Experimental results

formula, source, activation energy of ionic conduction [eV]
"NaCl (intrinsic, from conductivity times T, extrinsic part subtracted, for Na)", lab-measured, 1.9
PbCl2 (473 to 613 K), lab-measured, 0.3
Li3.6Ge0.6V0.4O4 (for Li), lab-measured, 0.44
"Sr8La1.5Nd0.5(PO4)4(SiO4)2F2 (ceramic, apatite, from Arrhenius plot of sigma*T, sintered 72-83% dense, for F)", lab-measured, 0.95